By experiment, one obtains for Mg2SiO4 a density of 3.22 g/cm³. Measurements on Fe(UO2)2(PO4)2(H2O)8 (bassetite, from X-ray cell) yield a density of 3.6 g/cm³. By experiment, one obtains for Pb (cubic) a density of 11.37 g/cm³. Measurements on SiO2 (powder, sand particles) yield a density of 2.7 g/cm³. Measurements on CsMnCrF6 (cubic) yield a density of 4.086 g/cm³. Measurements on Li3Mg3B2N5 (tetragonal) yield a density of 1.92 g/cm³. Measurements on Yb (fcc) yield a density of 6.9654 g/cm³. By experiment, one obtains for Y3Co0.5SnS7 (hexagonal, calculated from X-ray cell) a density of 4.292 g/cm³. Measurements on SnS2 yield a density of 4.6 g/cm³. By experiment, one obtains for Sn (β (white tin), 288 K) a density of 7.28 g/cm³. By experiment, one obtains for NaFePO4 (Pnma, maricite, measured specific gravity, natural mineral) a density of 3.66 g/cm³. Measurements on RhTe2 (Pa-3, polycrystal, pyrite, X-ray density from lattice parameter) yield a density of 8.89 g/cm³. By experiment, one obtains for Bi2Sr2CaCu2O8 (ceramic, Bi2212, maximum density of ceramics, approximate) a density of 6.51 g/cm³. Measurements on ZnWO4 (P2/c, wolframite) yield a density of 7.87 g/cm³. By experiment, one obtains for Ta (near STP) a density of 16.4 g/cm³. Measurements on CaCO3 (calcite) yield a density of 2.75 g/cm³. Measurements on Be (298 K) yield a density of 1.846 g/cm³. By experiment, one obtains for Gd a density of 7.868 g/cm³. By experiment, one obtains for Ir (Fm-3m, fcc, 293 K) a density of 22.4 g/cm³. By experiment, one obtains for TaC (cubic, theoretical (fully dense)) a density of 14.5 g/cm³. By experiment, one obtains for Sn (typical engineering figure) a density of 7.28 g/cm³. By experiment, one obtains for K2TiF6 a density of 3.012 g/cm³. Measurements on Eu2Mo7O24(H2O)8 yield a density of 3.631 g/cm³. Measurements on Ni(ClO4)2(H2O)6 (293 K) yield a density of 2.25 g/cm³. By experiment, one obtains for S (S8 molecular) a density of 2.07 g/cm³. Measurements on Mo2C (hexagonal, theoretical (X-ray) density) yield a density of 9.2 g/cm³. By experiment, one obtains for BaCl2(H2O)2 (monoclinic, 298 K) a density of 3.1 g/cm³. Measurements on CaMg(SiO3)2 (C2/c, diopside, 298 K) yield a density of 3.277 g/cm³. Measurements on AlB2 (hexagonal, X-ray density) yield a density of 3.17 g/cm³. By experiment, one obtains for HfBr4 (cubic) a density of 5.09 g/cm³. Measurements on Ni yield a density of 8.875 g/cm³. Measurements on MoF6 (orthorhombic, 173.83 K) yield a density of 3.393 g/cm³.